Values from experiment

In the laboratory, BaFe3(AsO4)2(OH)5 (R-3m, at 589 nm, dussertite, along c) shows a refractive index of 1.85. In the laboratory, CaMg(CO3)2 (at 589 nm, dolomite, least principal value) shows a refractive index of 1.5.